Experimental results

| formula | diffusion prefactor D0 [cm²/s], experimental |
|---|---|
| AgBr (for Ag, 523 to 618 K) | 57 |
| Y (polycrystal, α, for Ag, 1168 to 1453 K) | 0.0054 |
| Si (singly negative vacancy term, at n = ni, for P) | 4.44 |
| BeO (for O) | 2.9e-05 |
| Cu (for O, 1073 to 1303 K) | 0.017 |
| Ti (polycrystal, beta, high-energy term of two-exponential fit, for P, 1223 to 1873 K) | 5 |
| Ni (Fm-3m, fcc, self-diffusion, for Ni) | 1.33 |
| Th0.94U0.06O2 (99.5% dense, irradiated to 1e24 fission/m3, for Cs, 1473 to 1773 K) | 0.0116 |
| Cu (dilute tracer, for Ag) | 0.63 |
| SiO2 (amorphous, for Au) | 8500 |
| V0.985Zr0.015 (polycrystal, for Zr, 1578 to 1888 K) | 195 |
| Nb (for Y, 1473 to 1873 K) | 0.0015 |
| Si (intrinsic doping conditions, for Si) | 560 |
| Mg2SiO4 (buffer not determined, for Mg, along [001], 1573 to 1673 K) | 1540 |
| Be (for Be, in the basal plane) | 0.52 |
| Ti (for Fe, 1273 to 1473 K) | 0.0056 |
| Al2O3 (α, Y-doped, lattice diffusion, for O) | 67 |
| Ti (polycrystal, β, second term (A2) of two-exponential fit, for Mo, 1173 to 1923 K) | 0.008 |
| NaI (for Tl, 670 to 910 K) | 0.005 |
| Ag (for Ne) | 2.28 |
| V (for P, 1473 to 1723 K) | 0.025 |
| Be (P63/mmc, hcp, for Be) | 0.1 |
| Cu (polycrystal, for Ni) | 1.7 |
| Hf (P63/mmc, α (hcp), second of two values listed, for Hf) | 0.28 |